## AgCl (cation Frenkel, enthalpy at elevated temperatures, for Ag)
Experimental results
Frenkel pair formation energy: 1.5 eV

## BaF2 (Fm-3m, fluorite, for F)
Experimental results
Frenkel pair formation energy: 1.9 eV

## Cu (after electron irradiation, from stored energy per resistivity recovery, for Cu)
Experimental results
Frenkel pair formation energy: 5.4 eV

## AgI (β, for Ag)
Experimental results
Frenkel pair formation energy: 0.6 eV